Researchers measured BaTiO3 (P4mm, tetragonal, r42, at 10 kHz, 299 K) and found that its Pockels coefficient is 1640 pm/V. When LiNbO3 (at 633 nm, r33, clamped and unclamped equal, absolute value, congruent, doped 1 mol% ZrO2) is measured, the Pockels coefficient is 29 pm/V. When ZnTe (at 3410 nm, r41, unclamped) is measured, the Pockels coefficient is 4.2 pm/V. When KIO3 (at 500 nm, triclinic, r62) is measured, the Pockels coefficient is 90 pm/V. When LiIO3 (at 630 nm, point group 6, r51, clamped) is measured, the Pockels coefficient is 3.3 pm/V. Researchers measured ZnTe (at 3410 nm, cubic, r41) and found that its Pockels coefficient is 4.2 pm/V. Researchers measured KNbO3 (at 632.8 nm, r113, clamped) and found that its Pockels coefficient is 20 pm/V. Researchers measured Ba2NaNb5O15 (r23) and found that its Pockels coefficient is 14 pm/V. Researchers measured Sr0.75Ba0.25Nb2O6 (tetragonal, r33) and found that its Pockels coefficient is 1340 pm/V. When CsH2AsO4 (at 550 nm, r63, unclamped, 298 K) is measured, the Pockels coefficient is 19 pm/V. Researchers measured LiTaO3 (at 633 nm, trigonal, r15) and found that its Pockels coefficient is 20 pm/V. When LiTaO3 (at 633 nm, r33) is measured, the Pockels coefficient is 31 pm/V. When CsTiOAsO4 (at 632.8 nm, r23, unclamped, 298 K) is measured, the Pockels coefficient is 18 pm/V. When ZnSe (at 10600 nm) is measured, the Pockels coefficient is 2.2 pm/V. Researchers measured GaAs (F-43m, at 3390 nm, zincblende, r41, unclamped) and found that its Pockels coefficient is -1.2 pm/V. Researchers measured CdTe (at 3390 nm, zincblende, r41, unclamped) and found that its Pockels coefficient is 6.8 pm/V.